[lab-measured] Pu2C3 (cubic, atomization energy from thermochemical data at 298 K, 298 K): cohesive energy = 6.2 eV per atom